Measured properties

Measurements on CaFeSiO4 (Pnma, at 589 nm, kirschsteinite, middle principal value) yield a refractive index of 1.734. By experiment, one obtains for Na2V6O16(H2O)3 (at 589 nm, barnesite, least principal value) a refractive index of 1.797. By experiment, one obtains for Ge (static (long-wavelength) value) a refractive index of 4. By experiment, one obtains for Gd2O3 (film, at 550 nm, indicative, varies with preparation) a refractive index of 1.925. Measurements on CaAl2Si4O12(H2O)4 (at 589 nm, laumontite, single value) yield a refractive index of 1.52. By experiment, one obtains for AlAs (infrared, 300 K) a refractive index of 2.86. By experiment, one obtains for KCl (Fm-3m, at 404.7 nm, sylvine, 291 K) a refractive index of 1.5097. Measurements on Cr3Si (film, at 399.9 nm, polycrystalline film) yield a refractive index of 1.268. Measurements on Ca5(PO4)3F (at 1040 nm, Yb-doped, in the basal plane) yield a refractive index of 1.6224. By experiment, one obtains for KAu(CN)2 (at 589 nm, greatest principal value) a refractive index of 1.6943. Measurements on GaP (near the absorption edge, 298 K) yield a refractive index of 3.4. By experiment, one obtains for Sb (at 656 nm) a refractive index of 3.027.